Reported measurements

compound	unit cell (experimental)
NdB66 (cubic)	a = 23.42 Å
BaFCl (E01 type)	a = 4.38 Å, c = 7.23 Å
SmRu3B2 (P6/mmm, hexagonal CeCo3B2 type)	c = 2.997 Å
CeS (precipitate in Ti alloy)	a = 5.778 Å
CaLa2S4	a = 8.686 Å
U (P42/mnm, β, high-temperature phase, stable 942-1049 K)	a = 10.759 Å, c = 5.656 Å
Mn3ZnC (perovskite-type)	a = 3.92 Å
GdTaO4 (M' (monoclinic))	a = 5.36 Å, b = 5.52 Å, c = 5.17 Å
Li3Al(BO3)2	a = 4.876 Å, b = 6.191 Å, c = 7.91 Å
CaNa4(P3O9)2	a = 13.248 Å, b = 8.12 Å, c = 14.384 Å
CsH2PO4 (Pm-3m, powder, cubic, 510 K)	a = 4.96 Å
BiNCa3 (Pm-3m, cubic Pm3m anti-perovskite, 305 K)	a = 4.888 Å
BaFe1.85Cr0.15As2 (I4/mmm, powder, ThCr2Si2 type, at about 0.1 GPa, 298 K)	a = 3.962 Å, c = 13.173 Å
YbB4 (tetragonal MB4 type, 298 K)	a = 7.064 Å, c = 3.989 Å
Ce6Al3.33S14 (Ce6Al3.33S14 type)	a = 10.02 Å, c = 6.08 Å
Nb0.622Rh0.378 (P42/mnm, σ)	a = 9.81 Å, c = 5.068 Å
CdAl2O4	a = 14.21 Å
NbCl5 (monoclinic)	a = 18.3 Å, b = 17.96 Å, c = 5.88 Å
LiNbO3 (stoichiometric composition)	a = 5.148 Å, c = 13.867 Å
KIO4 (I41/a, powder, scheelite, 303 K)	a = 5.731 Å, c = 12.605 Å
Co2P (orthorhombic)	a = 6.66 Å, c = 3.53 Å
Y2SiO4Se (orthorhombic)	a = 5.994 Å, b = 6.922 Å, c = 10.769 Å
RuO2 (P42/mnm, C4 (rutile) type)	a = 4.52 Å, c = 3.12 Å
Pb2As2S5 (dufrénoysite)	b = 25.72 Å